Task: give the experimental result for Al6Si2O13 (mullite, approximate, 1673 K).
Answer: thermal conductivity 3.48 W/(m K)